KCl (sylvite, 298 K) by measurement -> bulk modulus 17 GPa
UCo2 by measurement -> bulk modulus 157.5 GPa
NaF (Fm-3m, rock salt, isothermal, from single-crystal elastic constants, 295 K) by measurement -> bulk modulus 46.05 GPa
MgAl2O4 (Fd-3m, spinel, natural crystal, adiabatic, before heat treatment, 999 K) by measurement -> bulk modulus 191.3 GPa
CaWO4 (tetragonal, adiabatic, Hill average of single-crystal elastic constants, 293 K) by measurement -> bulk modulus 85.37 GPa
H2O (P63/mmc, ice Ih, adiabatic, 257 K) by measurement -> bulk modulus 8.9 GPa
Ti (P63/mmc, hcp) by measurement -> bulk modulus 106 GPa
Cd (isothermal, 240 K) by measurement -> bulk modulus 46.9 GPa
KBr (873 K) by measurement -> bulk modulus 11 GPa
CsBr (cubic, from single-crystal elastic constants, 0 K) by measurement -> bulk modulus 18 GPa
Fe2B by measurement -> bulk modulus 164 GPa
LiCl (295 K) by measurement -> bulk modulus 31.8 GPa
CaF2 (cubic, 298 K) by measurement -> bulk modulus 83.1 GPa
KCl (from single-crystal elastic constants, 298 K) by measurement -> bulk modulus 16.4 GPa
CoSi2 (film, 660 A film on Si(100), from fitted C11 and C12, 298 K) by measurement -> bulk modulus 158 GPa
PbMoO4 by measurement -> bulk modulus 72 GPa
CsBr (Pm-3m, CsCl structure, 298 K) by measurement -> bulk modulus 15.93 GPa
Al2O3 (R-3c, powder, corundum, ruby) by measurement -> bulk modulus 253 GPa
Ar (solid, isothermal, 77 K) by measurement -> bulk modulus 1.41 GPa
Bi2Sr2CaCu2O8 (Bi2212, actual cation composition Bi2.2Sr1.8CaCu2) by measurement -> bulk modulus 68.6 GPa
Rh by measurement -> bulk modulus 276 GPa
ZnS (F-43m, sphalerite, isothermal) by measurement -> bulk modulus 76.5 GPa
MgO(Al2O3)2.61 (Fd-3m, spinel, adiabatic, 298 K) by measurement -> bulk modulus 202 GPa
Ca3Al2Si3O12 (Ia-3d, powder, grossular, uncertainty 25 GPa) by measurement -> bulk modulus 168 GPa